- HfB2 (ceramic, hot hardness series, 573 K): hardness (experimental) 16 GPa